Researchers measured Ba (standard enthalpy of atomization at 298 K, 298 K) and found that its cohesive energy is 176 kJ/mol.
Researchers measured BiCl3 (enthalpy of atomisation at 298 K, 298.15 K) and found that its cohesive energy is 951.2 kJ/mol.